Experimental results

Researchers measured AgNO3 and found that its refractive index is 1.73.